{"formula": "MnO2 (I4/m, cryptomelane, α)", "source": "measured", "density [kg/m³]": 4230}
{"formula": "ThO2 (theoretical density, 298 K)", "source": "measured", "density [kg/m³]": 10000}
{"formula": "Ni (300 K)", "source": "measured", "density [kg/m³]": 8899}
{"formula": "W0.970Re0.030 (W-3 wt% Re, 293.15 K)", "source": "measured", "density [kg/m³]": 19550}
{"formula": "Gd (α (hcp), 297 K)", "source": "measured", "density [kg/m³]": 7901}
{"formula": "Ta (300 K)", "source": "measured", "density [kg/m³]": 16440}
{"formula": "ZrSiO4 (I41/amd, zircon, 295 K)", "source": "measured", "density [kg/m³]": 4706}
{"formula": "Pt0.892Rh0.108", "source": "measured", "density [kg/m³]": 20510}
{"formula": "K2CrO4 (298 K)", "source": "measured", "density [kg/m³]": 2730}
{"formula": "ZnSe (polycrystal, standard CVD)", "source": "measured", "density [kg/m³]": 5270}
{"formula": "B2O3 (amorphous, 298 K)", "source": "measured", "density [kg/m³]": 1812}
{"formula": "Hf (1000 K)", "source": "measured", "density [kg/m³]": 13110}
{"formula": "Cd (polycrystal, 400 K)", "source": "measured", "density [kg/m³]": 8560}
{"formula": "SiO2 (amorphous, fused quartz, 293 K)", "source": "measured", "density [kg/m³]": 2210}
{"formula": "MgCO3 (magnesite)", "source": "measured", "density [kg/m³]": 2980}
{"formula": "Pb (99.94% purity)", "source": "measured", "density [kg/m³]": 11350}